| formula | diffusion prefactor D0 [cm²/s], experimental |
|---|---|
| CaF2 (for Ar, 973 to 1213 K) | 1e+10 |
| Si (interstitial diffusion, doped with 5e20 cm-3 B, for Cu, 673 to 973 K) | 0.005 |